Values from experiment

## SiO2 (quartz, at 50 Hz to 5 MHz, along c)
Experimental results
static permittivity: 4.6